Laboratory data

When GaSb (polycrystal, 298 K) is measured, the Poisson's ratio is 0.25.